Hg (R-3m, rhombohedral A10, 227 K) was studied experimentally, and its density equals 14.26 g/cm³.

BaCe(CO3)2F (huanghoite, natural mineral, mixed rare earths) was studied experimentally, and its density equals 4.67 g/cm³.

As measured, PbMoO4 (wulfenite, mineral, given as specific gravity) is found to have a density of 6.8 g/cm³.

Eu2Si2O7 (powder, type E (orthorhombic)) was studied experimentally, and its density equals 5.33 g/cm³.

CaF2 (Fm-3m, fluorite, 298 K) was studied experimentally, and its density equals 3.1792 g/cm³.

(Lu0.097Y0.903)2SiO5 (C2/c, Ce-doped, from X-rays, 298 K) was studied experimentally, and its density equals 4.739 g/cm³.

TiB2 (P6/mmm, AlB2 type) was studied experimentally, and its density equals 4.5 g/cm³.

As measured, Cu3AsS4 (enargite, specific gravity) is found to have a density of 4.5 g/cm³.

Ir(NH3)5Cl3 (288.65 K) was studied experimentally, and its density equals 2.681 g/cm³.

KCl (273 K) was studied experimentally, and its density equals 1.992 g/cm³.

As measured, Sr(OH)2(H2O)8 is found to have a density of 1.91 g/cm³.

PbMoO4 was studied experimentally, and its density equals 6.7 g/cm³.